RbBr (cubic, 300 K) | experimental | elastic constant C44 3.8 GPa
NaF | experimental | elastic constant C44 28 GPa
Cd | experimental | elastic constant C44 19.6 GPa
BrC14 (stage 2) | experimental | elastic constant C44 0.08 GPa
Fe2O3 | experimental | elastic constant C44 85.3 GPa
TlBr (cubic, 120 K) | experimental | elastic constant C44 9.32 GPa
Ag (298 K) | experimental | elastic constant C44 43.6 GPa
BaF2 (adiabatic, 298 K) | experimental | elastic constant C44 25 GPa
TiC (298 K) | experimental | elastic constant C44 175 GPa
Th (280 K) | experimental | elastic constant C44 48.2 GPa
SiO2 (β, 873 K) | experimental | elastic constant C44 36 GPa
CdS (P63mc, wurtzite, adiabatic, 300 K) | experimental | elastic constant C44 14.58 GPa
SiO2 (alpha quartz) | experimental | elastic constant C44 58.65 GPa
Be (hexagonal, adiabatic, 298 K) | experimental | elastic constant C44 163 GPa
Ca1.44Mg0.84Fe0.69Mn0.03Al2Si3O12 (garnet, 298 K) | experimental | elastic constant C44 99.5 GPa
C60 (fullerite, approximate, rounded value) | experimental | elastic constant C44 6 GPa